Laboratory data

## Si (acceptor, substitutional, for B)
Experimental results
defect level above the valence band: 0.046 eV

## KNbO3 (V_O 2+/+ shallow electron trap, electrochemically reduced crystals, for O vacancy)
Experimental results
defect level above the valence band: 3 eV